[experimental] Si (film, undoped LPCVD polysilicon, deposited at 620 °C, 0.46 μm thick): Young's modulus = 162 GPa
[experimental] Ag: Young's modulus = 78.5 GPa
[experimental] Ni (298 K): Young's modulus = 209.6 GPa
[experimental] SiC (ceramic, sintered, typical grade, 298 K): Young's modulus = 400 GPa
[experimental] SiC (ceramic, 98% dense, spark plasma sintered, 298 K): Young's modulus = 380 GPa
[experimental] Ti3SiC2 (polycrystal, fully dense, predominantly single-phase, hot pressed): Young's modulus = 320 GPa
[experimental] Ge0.1Se0.9 (amorphous): Young's modulus = 12 GPa
[experimental] Mo (polycrystal, wire or filament): Young's modulus = 358 GPa
[experimental] Mo (Im-3m, polycrystal, bcc, 298 K): Young's modulus = 324.8 GPa
[experimental] Al2O3 (298 K): Young's modulus = 434 GPa
[experimental] Pt (fcc): Young's modulus = 166 GPa
[experimental] Si3N4 (film, LPCVD silicon nitride film, deposited at 835 C): Young's modulus = 276 GPa
[experimental] SiO2 (amorphous, fibre): Young's modulus = 72 GPa
[experimental] TiC0.91 (isotropic average from single-crystal stiffnesses, 298 K): Young's modulus = 448 GPa
[experimental] Si ((100) face, in-plane modulus, from elastic compliances, along [100]): Young's modulus = 130 GPa
[experimental] Al (Fm-3m, fcc, along [100]): Young's modulus = 62 GPa